Measured properties

## LiNbO3 (at 633 nm, r222 (r22), unclamped, absolute value, congruent doped with 1.7 mol% In, 298 K)
Experimental results
Pockels coefficient: 4.6 pm/V

## LiNbO3 (at 633 nm, r33, used for 4.2 GHz)
Experimental results
Pockels coefficient: 31 pm/V

## LiNbO3 (at 633 nm, 3m, effective rc, clamped)
Experimental results
Pockels coefficient: 21 pm/V

## KNbO3 (r13, unclamped)
Experimental results
Pockels coefficient: 28 pm/V

## CdTe (F-43m, at 23350 nm, zincblende, r41, unclamped)
Experimental results
Pockels coefficient: 5.5 pm/V

## ZnO (P63mc, at 630 nm, wurtzite, r33, clamped, magnitude, sign opposite to r13)
Experimental results
Pockels coefficient: 2.6 pm/V

## GaAs (at 1150 nm, cubic, point group -43m, r41)
Experimental results
Pockels coefficient: 1.43 pm/V

## LiTaO3 (r13)
Experimental results
Pockels coefficient: 8.4 pm/V

## KH2PO4 (at 546 nm, r63, unclamped, 298 K)
Experimental results
Pockels coefficient: 10.3 pm/V

## GaAs (cubic -43m, r41, unclamped)
Experimental results
Pockels coefficient: 1.6 pm/V

## LiNbO3 (trigonal, r42)
Experimental results
Pockels coefficient: 28 pm/V

## LiNbO3 (at 632.8 nm, r113, clamped)
Experimental results
Pockels coefficient: 7.7 pm/V